{"formula": "Si (to metallic phase)", "source": "experimental", "transition pressure [kbar]": 125}
{"formula": "CeP (Fm-3m, B1, to isostructural collapsed B1 phase)", "source": "experimental", "transition pressure [kbar]": 90}
{"formula": "AgI (Fm-3m, NaCl type, to tetragonal structure)", "source": "experimental", "transition pressure [kbar]": 97}
{"formula": "K2Zn(CN)4 (I, to phase II, trigonally distorted spinel (Rb2Hg(CN)4 type))", "source": "experimental", "transition pressure [kbar]": 4}
{"formula": "SmS (black (semiconducting), to golden valence-fluctuating phase, isostructural; approximate, 298 K)", "source": "experimental", "transition pressure [kbar]": 6}
{"formula": "Y2O3 (Ia-3, cubic C-type (bixbyite), to monoclinic B-type, approximate, 1273 K)", "source": "experimental", "transition pressure [kbar]": 25}
{"formula": "Fe (shock-induced, T is initial temperature, 1158 K)", "source": "experimental", "transition pressure [kbar]": 19}